| formula | bond length [Å], experimental |
|---|---|
| H2O2 (P43212, for O-O) | 1.453 |
| Na2Pd(CN)4(H2O)3 (ion 2, C3 site, uncorrected for thermal motion, for Pd-C) | 2.017 |
| Rb2TiCl6 (cubic, for Ti-Cl) | 2.33 |
| Fe2SiO4 (Fd-3m, γ (spinel), average silicon-oxygen distance, for Si-O) | 1.654 |